## ZrO2 (monoclinic, atomization enthalpy at 298 K, 298 K)
Experimental results
cohesive energy: 7.63 eV per atom